Researchers measured NiO (composition NiO1.005, 298 K) and found that its standard entropy is 38.5 J/(mol K).
Researchers measured MnO2 (pyrolusite, 298 K) and found that its standard entropy is 53.05 J/(mol K).